Laboratory data

UO2 (approximate value, self-diffusion, for U) by measurement -> activation energy of diffusion 4 eV
GaAs (for Sn, 700 to 1250 K) by measurement -> activation energy of diffusion 2.7 eV
BeO (polycrystal, thermal diffusion, without irradiation, for D) by measurement -> activation energy of diffusion 2.3 eV
Au (for Ag) by measurement -> activation energy of diffusion 1.6045 eV
Mg (for Mg) by measurement -> activation energy of diffusion 1.4 eV
Si (for Sb) by measurement -> activation energy of diffusion 3.65 eV
Si (neutral-vacancy component only, for Al) by measurement -> activation energy of diffusion 3.41 eV
Mg (P63/mmc, hcp, for Mg) by measurement -> activation energy of diffusion 1.3963 eV
In2O3 (film, oxide on InSb, from oxidation, for In, 581 to 680 K) by measurement -> activation energy of diffusion 1.35 eV
Ge (below 750 C, for Cu) by measurement -> activation energy of diffusion 0.99738 eV
CsI (for Tl, 713 to 843 K) by measurement -> activation energy of diffusion 1.5 eV
Pb (for Pb) by measurement -> activation energy of diffusion 1.1058 eV
Si (furnace annealing, from heavily doped polysilicon layer, for P, along [111], 1173 to 1423 K) by measurement -> activation energy of diffusion 2.63 eV
NaCl (for Ca, 953 to 1068 K) by measurement -> activation energy of diffusion 1.55 eV
ZnTe (for Al, 973 to 1273 K) by measurement -> activation energy of diffusion 2 eV
NaCl (impurity diffusion in saturation limit, for Zn) by measurement -> activation energy of diffusion 0.52 eV